Measured properties

Task: give the experimental result for KCoF3 (Pm-3m, cubic perovskite, for Co-F, 298 K).
Answer: bond length 2 Å

Task: give the experimental result for Ni3S2 (heazlewoodite, for Ni-Ni).
Answer: bond length 2.5 Å

Task: give the experimental result for NaNH4SeO4(H2O)2 (II, Se(II)-O8, for Se-O, 148 K).
Answer: bond length 1.6 Å

Q: What bond length has been measured for KAl2(AlSi3O10)(OH)2 (muscovite, mean over octahedral Al site, for Al-O)?
A: 1.9 Å.

Task: give the experimental result for Ba5Fe9S18 (P4/ncc, mean of 8 neighbours, for Ba-S).
Answer: bond length 3.3 Å

Q: What bond length has been measured for PbMo6S8 (average M-M distance within the M6 cluster, for Mo-Mo)?
A: 2.7 Å.

Task: give the experimental result for AgO (P21/c, Ag1 (Ag+) site, linear coordination, for Ag-O).
Answer: bond length 2.2 Å

Q: What bond length has been measured for Se (P21/c, α monoclinic, for Se-Se)?
A: 2.3 Å.

Q: What bond length has been measured for Au (Fm-3m, fcc, for Au-Au, 298 K)?
A: 2.9 Å.

Q: What bond length has been measured for KMnF3 (Pnma, orthorhombic, distorted perovskite, Mn-F(1) in distorted octahedron, for Mn-F, 65 K)?
A: 2.1 Å.

Q: What bond length has been measured for NiSb2 (Pnnm, marcasite, two of the six metal-anion distances, for Ni-Sb)?
A: 2.5 Å.

Q: What bond length has been measured for KI (for K-I)?
A: 3.5 Å.